Laboratory data

Measurements on PrSBr (P21/c, β, monoclinic) yield a density of 4.96 g/cm³.
By experiment, one obtains for KHS (R-3m, rhombohedral, directly measured, not from X-rays) a density of 1.69 g/cm³.
Measurements on CuHoPbS3 (orthorhombic, calculated from X-ray cell) yield a density of 6.858 g/cm³.
By experiment, one obtains for Na4Al3Si3O12Cl (P-43n, sodalite, from X-ray cell) a density of 2.306 g/cm³.
By experiment, one obtains for Al2SiO5 (Pnnm, andalusite, specific gravity) a density of 3.2 g/cm³.
Measurements on OsSi2 (Cmce, orthorhombic, X-ray density) yield a density of 9.66 g/cm³.
By experiment, one obtains for U a density of 18.9 g/cm³.
Measurements on Na2B5O8(OH)(H2O) (P21/c, biringuccite, X-ray density) yield a density of 2.32 g/cm³.
By experiment, one obtains for Ag (solid at melting point, 1234.93 K) a density of 9.75 g/cm³.
Measurements on CdS (F-43m, hawleyite, calculated from cell) yield a density of 4.87 g/cm³.
By experiment, one obtains for NaAlSi2O6(H2O) (analcime, specific gravity of natural mineral) a density of 2.27 g/cm³.
By experiment, one obtains for GaS (298 K) a density of 3.86 g/cm³.
Measurements on Na0.3CrS2(H2O) (schöllhornite, synthetic, directly measured) yield a density of 2.7 g/cm³.
Measurements on Ta (613 K) yield a density of 16.526 g/cm³.
By experiment, one obtains for BiFe0.97Zr0.03O3 (R3c, ceramic, R3c distorted perovskite, hexagonal axes, X-ray density, 298 K) a density of 8.35 g/cm³.
By experiment, one obtains for Sr10(PO4)6F2 (hexagonal, directly measured) a density of 4.09 g/cm³.